Laboratory data

Experiments find that CaCO3 (R-3c, at 589 nm, calcite, single value) has a refractive index of 1.6. Experiments find that LiTbF4 (at 633 nm, 300 K) has a refractive index of 1.473. Experiments find that CsMn(SO4)2(H2O)12 (at 670.8 nm, alum) has a refractive index of 1.483. Experiments find that KAl2BSi3O10(OH)2 (at 589 nm, boromuscovite, natural, mixed 1M and 2M1 polytypes, greatest principal value) has a refractive index of 1.593. Experiments find that KCl (at 20000 nm, sylvite) has a refractive index of 1.4. Experiment gives Rb2CrO4 (at 589 nm, greatest principal value, 298 K) a refractive index of 1.72. Experiment gives Ca3Al2(SiO4)3 (Ia-3d, at 589 nm, grossular) a refractive index of 1.742. Experiments find that AlN (polycrystal, at 400 nm) has a refractive index of 2.3. Experiments find that LiTaO3 (R3c, at 633 nm, lithium niobate type, in the basal plane) has a refractive index of 2.176. Experiment gives Na2CO3(H2O)10 (at 589 nm, natron, greatest principal value) a refractive index of 1.44. Experiments find that Mg3Si2O5(OH)4 (at 589 nm, serpentine, monoclinic, greatest principal value) has a refractive index of 1.56. Experiment gives Li1.9Al10.7O17 (β''-alumina, along c) a refractive index of 1.627. Experiments find that CaWO4 (at 589 nm, tetragonal, in the basal plane, 298 K) has a refractive index of 1.9195. Experiment gives Pb5(AsO3)3Cl (P63, at 589 nm, finnemanite, in the basal plane) a refractive index of 2.2949. Experiments find that Na3AlF6 (film, vapour-deposited film, visible light near 500 nm) has a refractive index of 1.35. Experiments find that Pb3Mn(AsO3)2(AsO2(OH)) (at 589 nm, trigonite, least principal value) has a refractive index of 2.07. Experiment gives KHSO4 (Pbca, at 589 nm, mercallite, middle principal value) a refractive index of 1.46. Experiment gives CaSi4Al2O12(H2O)6 (at 589 nm, chabazite, least principal value) a refractive index of 1.48. Experiment gives Si (film, at 3000 nm, amorphous if substrate below 300 C) a refractive index of 3.4. Experiment gives Li2SiF6(H2O)2 (at 589 nm, greatest principal value) a refractive index of 1.3. Experiment gives Fe2TiO5 (at 670.8 nm, pseudobrookite, natural mineral, greatest principal value) a refractive index of 2.42. Experiment gives CaAl2Si7O18(H2O)7 (at 589 nm, stilbite, single value for anisotropic crystal) a refractive index of 1.5. Experiments find that MgO (film, at 550 nm, substrate at 300 C) has a refractive index of 1.74. Experiments find that K2Cu3(SO4)3O (P21/c, at 589 nm, fedotovite, least principal value) has a refractive index of 1.577.